Experiment gives PCl5 (tetragonal, 298 K) a density of 2.12 g/cm³.